Experimental results

[experimental] KTeF5 (Pbcm, basal F1 site, for Te-F): bond length = 1.96 Å
[experimental] MgAl3BSiO9 (Pnma, grandidierite, mean over MgO5 polyhedron, 2.7% Fe on Mg site, for Mg-O, 873 K): bond length = 2.0407 Å
[experimental] KH3(SeO4)2 (Se-OH, O is H donor, for Se-O): bond length = 1.685 Å
[experimental] Y2SiO5 (X1, monoclinic, shortest, Y1 site (nine-coordinated), for Y-O): bond length = 2.201 Å
[experimental] Al (for Al-Al): bond length = 2.86 Å
[experimental] KI (Fm-3m, rock-salt, for K-I, 298 K): bond length = 3.53 Å
[experimental] CuSO4(H2O)5 (P-1, S1-O4 bond in sulfate ion, for S-O): bond length = 1.497 Å
[experimental] H2O (ice Ih, apparent, disordered H, corrected for thermal motion, for O-H, along c, 223 K): bond length = 1.008 Å
[experimental] ZnS (for Zn-S): bond length = 2.342 Å
[experimental] KCr(SO4)2(H2O)12 (6-coordinated K, for K-O): bond length = 2.97 Å
[experimental] Mg12Si4O19(OH)2 (P21/c, phase B, mean over octahedral Si site, for Si-O, 298 K): bond length = 1.813 Å
[experimental] TlFeS2 (C2/m, intra-chain Fe-Fe distance, dimerized chain, for Fe-Fe): bond length = 2.65 Å
[experimental] K2Mo8O16 (Mo(1)-O(3), regular clusters, for Mo-O): bond length = 1.935 Å
[experimental] Ca1.11Mn0.89(CO3)2 (R-3, kutnahorite, A site, occupancy Ca0.84Mn0.16, for Ca-O): bond length = 2.351 Å
[experimental] CaCO3 (R-3c, calcite, for Ca-O): bond length = 2.38 Å
[experimental] CsH2PO4 (P21/m, III (paraelectric, monoclinic), O3-H2, disordered hydrogen bond, for O-H, 298 K): bond length = 1 Å
[experimental] MgBr2 (CdI2 type, for Mg-Br): bond length = 2.69 Å
[experimental] FePb4Sb6S14 (jamesonite, shortest bond, first Sb site, for Sb-S): bond length = 2.41 Å
[experimental] Nb3Cl5O2 (Pnnm, Nb2-Cl4, for Nb-Cl, 295 K): bond length = 2.527 Å
[experimental] LiCl (Fm-3m, rocksalt, for Li-Cl, 293 K): bond length = 2.57 Å
[experimental] Bi2Pb2Te5 (P-3m1, film, Pb2Bi2Se5 type, for Bi-Te): bond length = 3.2 Å
[experimental] Cs5Mo21Se23 (P63/m, shortest Cs-Se distance, Cs(3)-Se(2), for Cs-Se): bond length = 3.606 Å
[experimental] MnCoSi (Pnma, powder, TiNiSi type, d1, one of two nearest Mn-Mn distances, for Mn-Mn, 298 K): bond length = 3.089 Å
[experimental] Co2P2O7 (P21/c, α, mean over five-coordinated metal site, for Co-O, 298 K): bond length = 2.05 Å
[experimental] Ca (Fm-3m, fcc, for Ca-Ca): bond length = 3.92 Å
[experimental] CsNb4Br11 (cross-linking bond in cluster, for Nb-Nb): bond length = 2.96 Å
[experimental] NdO (for Nd-O): bond length = 2.5 Å
[experimental] NaAlSi3O8 (low albite, mean, tetrahedral T1o site, for Al-O): bond length = 1.74 Å
[experimental] Bi (trigonal, for Bi-Bi): bond length = 3.07 Å
[experimental] HoB6 (Pm-3m, CaB6 type, for Ho-B): bond length = 3.014 Å
[experimental] ReO2 (Pbcn, orthorhombic, metal-metal distance in zig-zag chains, for Re-Re): bond length = 2.61 Å
[experimental] CuF2 (rutile type, other two of the six M-X bonds, for Cu-F): bond length = 2.27 Å